- Hg0.72Cd0.28Te (film, 4e+15 carriers per cm³, p-type, As-doped, MOCVD layer, Hall, 77 K): hole mobility (measured) 320 cm²/(V s)
- ZnSe (zincblende and wurtzite not distinguished, 300 K): hole mobility (measured) 28 cm²/(V s)
- ZnO (film, 2e+19 carriers per cm³, In-N co-doped p-type, spray pyrolysis film, Hall): hole mobility (measured) 3 cm²/(V s)
- Si (heavy holes, 300 K): hole mobility (measured) 480 cm²/(V s)
- GaAs (lightly doped, 300 K): hole mobility (measured) 400 cm²/(V s)
- Ge (diamond, Hall, 300 K): hole mobility (measured) 3500 cm²/(V s)
- Cu2O (film, 3.7e+15 carriers per cm³, as-deposited sputtered film, 9% oxygen partial pressure, Hall, 298 K): hole mobility (measured) 0.65 cm²/(V s)
- Sb2S3 (drift, 300 K): hole mobility (measured) 1 cm²/(V s)
- GaP (listed as light-hole mobility, 298 K): hole mobility (measured) 100 cm²/(V s)
- CdS: hole mobility (measured) 15 cm²/(V s)
- Ga0.51In0.49P (majority carrier, 298 K): hole mobility (measured) 75 cm²/(V s)
- PbS (purest material, drift, 300 K): hole mobility (measured) 700 cm²/(V s)
- GaSb: hole mobility (measured) 900 cm²/(V s)
- PbTe (Fm-3m, NaCl type, 298 K): hole mobility (measured) 1330 cm²/(V s)
- In0.52Al0.48As (p-type, majority carriers, 298 K): hole mobility (measured) 180 cm²/(V s)
- FeSi2 (film, β, maximum, film made by multilayer technique, 50 K): hole mobility (measured) 13000 cm²/(V s)
- CuInSe2 (film, 4.1e+14 carriers per cm³, p-type, close-spaced vapor transport layer): hole mobility (measured) 80 cm²/(V s)
- LaCuOTe (P4/nmm, bulk sample, 298 K): hole mobility (measured) 80 cm²/(V s)
- Pb0.78Sn0.22Te (3.5e+19 carriers per cm³, p-type, Bi-doped, 0.05 mole % in mixture, Hall, 77 K): hole mobility (measured) 1000 cm²/(V s)
- GaAs (1e+20 carriers per cm³, p-type, diffused sample, lowest value seen, 298 K): hole mobility (measured) 50 cm²/(V s)
- SnS: hole mobility (measured) 100 cm²/(V s)
- C (diamond, approximate, low field, intrinsic or lightly doped; literature values vary strongly, 300 K): hole mobility (measured) 2300 cm²/(V s)
- GaAs (F-43m, 1e+19 carriers per cm³, zincblende, approximate, doping about 1e19 cm-3, 300 K): hole mobility (measured) 50 cm²/(V s)
- CeFe3.5Co0.5Sb12 (Im-3, polycrystal, 5.7e+21 carriers per cm³, filled skutterudite, Hall, 298 K): hole mobility (measured) 1.5 cm²/(V s)
- Si (film, 6.3e+16 carriers per cm³, p-type, Ga-doped, LPE from Sn, cooled 1 C/min): hole mobility (measured) 198 cm²/(V s)
- SiC (P63mc, 4H, lightly doped, along c, 298 K): hole mobility (measured) 115 cm²/(V s)
- HgI2 (tetragonal): hole mobility (measured) 3 cm²/(V s)
- Si (intrinsic (lattice) mobility, drift, 298 K): hole mobility (measured) 500 cm²/(V s)
- Si (purest material, drift, 300 K): hole mobility (measured) 450 cm²/(V s)
- ZnO (film, 4.3e+18 carriers per cm³, p-type, As-doped from GaAs substrate, annealed at 600 C, Hall): hole mobility (measured) 4.53 cm²/(V s)
- GaAs (film, 4.9e+19 carriers per cm³, p-type, Zn-doped, regular OMVPE growth, Hall): hole mobility (measured) 56 cm²/(V s)
- GaSb (highest value obtained, drift, 300 K): hole mobility (measured) 680 cm²/(V s)